Experimental results

[measured] Cu2O (polycrystal, for Zn, 873 to 1173 K): activation energy of diffusion = 9 kcal/mol